Experimental results

Fe3O4 (α, 298 K) | lab-measured | formation enthalpy -1118.4 kJ/mol
Co3Sn2 (P63/mmc, NiAs type, 298 K) | lab-measured | formation enthalpy -56.4 kJ/mol
VI2 (hexagonal, 298 K) | lab-measured | formation enthalpy -263.59 kJ/mol
MgSeO4 (powder, 298.15 K) | lab-measured | formation enthalpy -971.32 kJ/mol